Measurements on HfS2 (hexagonal, indirect) yield a band gap of 2.0 eV.

By experiment, one obtains for SnS a band gap of 1.2 eV.

Measurements on LiF yield a band gap of 14.4 eV.

Measurements on RbF (direct) yield a band gap of 10.3 eV.

Measurements on InAs yield a band gap of 0.4 eV.

By experiment, one obtains for Ga2.25As0.75Se2.25 (F-43m, sphalerite, conductivity and Hall vs temperature) a band gap of 1.7 eV.

By experiment, one obtains for Ga0.5In0.5P (film, nominal junction gap, lattice-matched to GaAs) a band gap of 1.8 eV.

By experiment, one obtains for CuInS2 (direct, 300 K) a band gap of 1.5 eV.

By experiment, one obtains for Y2O3 (host lattice of activated phosphor) a band gap of 5.6 eV.

By experiment, one obtains for InP (direct, 300 K) a band gap of 1.3 eV.

Measurements on GaTa4Se8 (pristine insulating state, approximate, scanning tunnelling microscopy) yield a band gap of 0.2 eV.

Measurements on CdS (hexagonal, direct, bulk) yield a band gap of 2.5 eV.

By experiment, one obtains for MoSe2 a band gap of 1.2 eV.

Measurements on ReSi1.75 (triclinic) yield a band gap of 0.2 eV.

By experiment, one obtains for ZrO2 (indirect) a band gap of 5.8 eV.

Measurements on SnS (film, narrowest among sol-gel films annealed in different atmospheres) yield a band gap of 1.1 eV.

Measurements on ZrO2 (film, PLD film on Ge, XPS) yield a band gap of 5.8 eV.

By experiment, one obtains for GaSb (polycrystal, optical, 300 K) a band gap of 0.7 eV.

Measurements on ZnTe (direct, 300 K) yield a band gap of 2.3 eV.

Measurements on SiC (P63mc, 6H, 300 K) yield a band gap of 2.9 eV.

By experiment, one obtains for FeSi2 (β, indirect, optical measurements, 298 K) a band gap of 0.8 eV.

Measurements on InP (approximate, direct) yield a band gap of 1.4 eV.

By experiment, one obtains for MgO (probably optical gap) a band gap of 8.0 eV.

By experiment, one obtains for PbS (298 K) a band gap of 0.4 eV.

Measurements on BeO (P63mc, wurtzite) yield a band gap of 11.2 eV.

Measurements on Si (0 K) yield a band gap of 1.2 eV.

Measurements on PbTe (Fm-3m, rock salt, direct, 300 K) yield a band gap of 0.3 eV.

Measurements on CdTe (F-43m, zincblende, low temperature, from optical absorption edge) yield a band gap of 1.6 eV.

Measurements on ZnS (one of several polytypes) yield a band gap of 3.8 eV.

Measurements on InSb (direct, 0 K) yield a band gap of 0.2 eV.

By experiment, one obtains for CuInSe2 a band gap of 1.1 eV.

Measurements on TiO2 (P42/mnm, rutile, along c) yield a band gap of 3.0 eV.